Values from experiment

[experimental] MnFe2O4: Curie temperature = 550 K
[experimental] Mn2VAl (Fm-3m, L21): Curie temperature = 760 K
[experimental] UGa2: Curie temperature = 123 K
[experimental] Pr0.2Dy0.8Al2 (in a field of 19 kOe): Curie temperature = 65 K
[experimental] CuCr2S4 (powder, approximate): Curie temperature = 360 K
[experimental] MnAl (P4/mmm, L1_0): Curie temperature = 650 K
[experimental] LuFe2O4 (ferrimagnetic, approximate): Curie temperature = 240 K
[experimental] Sc0.76In0.24 (disordered solid solution): Curie temperature = 6 K